compound & method & unit cell \\
\hline
SmI3 (R-3, BiI3 type) & experiment & c = 20.8 Å \\